Reported measurements

Y3Al5O12 (ceramic) | experimental | Vickers hardness 14.6 GPa
ZrB2 (ceramic, 99.8% dense, 298 K) | experimental | Vickers hardness 23 GPa